Table 8. Energy gap of some solids
Material	Eg (eV)
LaMo6S8	0
K2Au2SnS4	2.78